## Cu0.65Zn0.35 (brass, 65% Cu 35% Zn)
Measured results
thermal conductivity: 103 W/(m K)

## Sn (298 K)
Measured results
thermal conductivity: 68 W/(m K)

## UO2 (ceramic, corrected to zero porosity, 473 K)
Measured results
thermal conductivity: 8 W/(m K)

## Ca1.8Sr0.2FeMoO6 (perovskite, 1250 K)
Measured results
thermal conductivity: 2.8 W/(m K)

## Ag (Fm-3m, fcc, 300 K)
Measured results
thermal conductivity: 429 W/(m K)

## La (hexagonal)
Measured results
thermal conductivity: 14 W/(m K)

## UO2 (500 K)
Measured results
thermal conductivity: 6 W/(m K)

## Th (polycrystal, 973.2 K)
Measured results
thermal conductivity: 58 W/(m K)

## Zn (pure, 293 K)
Measured results
thermal conductivity: 121 W/(m K)

## CaCO3 (R-3c, calcite, in the basal plane, 281 K)
Measured results
thermal conductivity: 3.3 W/(m K)

## Ga2O3 (β, undoped, Czochralski-grown, along [100], 298 K)
Measured results
thermal conductivity: 12 W/(m K)

## Sn (293 K)
Measured results
thermal conductivity: 64 W/(m K)

## BeO (1644 K)
Measured results
thermal conductivity: 17 W/(m K)

## U (298 K)
Measured results
thermal conductivity: 28 W/(m K)

## TiC
Measured results
thermal conductivity: 25 W/(m K)

## C (monolayer, graphene, suspended single layer, CVD, in the basal plane)
Measured results
thermal conductivity: 2500 W/(m K)

## Ca0.076Zr0.924O1.924 (ceramic, 800 K)
Measured results
thermal conductivity: 1.8 W/(m K)

## Si (high purity, 1000 K)
Measured results
thermal conductivity: 31 W/(m K)

## Mg2SiO4 (ceramic, olivine, corrected to zero porosity, 1473 K)
Measured results
thermal conductivity: 2.4 W/(m K)

## Si3N4 (ceramic, hot-pressed with sintering aids)
Measured results
thermal conductivity: 30 W/(m K)

## Fe (298 K)
Measured results
thermal conductivity: 71 W/(m K)

## KAlSi3O8 (microcline, bulk average, natural mineral, from water-saturated powder)
Measured results
thermal conductivity: 2.5 W/(m K)

## Al2SiO5 (kyanite, along b, 422 K)
Measured results
thermal conductivity: 12 W/(m K)

## BeO (ceramic, refractory ceramic, 1673 K)
Measured results
thermal conductivity: 16 W/(m K)